Laboratory data

[lab-measured] DyZn: Curie temperature = 144 K
[lab-measured] LuFe11Ti (I4/mmm, ThMn12 type): Curie temperature = 488 K
[lab-measured] Ba2Co2Fe28O46: Curie temperature = 740 K
[lab-measured] La0.7Sr0.3MnO3 (rhombohedrally distorted perovskite): Curie temperature = 380 K
[lab-measured] Mn4FeGe3 (P63/mcm, D8_8 hexagonal): Curie temperature = 330 K
[lab-measured] Mn3O4 (along [001]): Curie temperature = 41.95 K
[lab-measured] HoFe10Mo2 (I4/mmm, ThMn12 type): Curie temperature = 345 K
[lab-measured] La1.2Sr1.8Mn2O7 (bilayer manganite): Curie temperature = 121 K
[lab-measured] Pr0.7Ca0.25Sr0.05MnO3 (ceramic, perovskite): Curie temperature = 85 K
[lab-measured] Lu2V2O7 (Fd-3m, pyrochlore): Curie temperature = 80 K
[lab-measured] Fe72Y6B22 (amorphous): Curie temperature = 535 K
[lab-measured] GdFe3 (R-3m, PuNi3 type): Curie temperature = 725 K